Measured properties

## Y3Al5O12 (Ia-3d, garnet, Yb-doped)
Experimental results
unit cell: a = 12.01 Å

## NdGaO3 (orthorhombic, Pbnm setting)
Experimental results
unit cell: a = 5.417 Å, b = 5.495 Å, c = 7.687 Å

## ZrO2 (Fm-3m, cubic fluorite, in reducing atmosphere, 2388 K)
Experimental results
unit cell: a = 5.244 Å

## TbMo6S8 (R-3, rhombohedral, hexagonal axes)
Experimental results
unit cell: a = 9.09 Å, c = 11.3 Å

## Cu8SiS6 (P4232, γ, 293 K)
Experimental results
unit cell: a = 9.76 Å

## Al9N7O3 (27R)
Experimental results
unit cell: a = 3.066 Å

## DyMn2 (Fd-3m, C15)
Experimental results
unit cell: a = 7.587 Å

## La0.6Sr0.4Fe0.3Mn0.7O3 (R-3c, powder, rhombohedral perovskite)
Experimental results
unit cell: a = 5.497 Å, c = 13.37 Å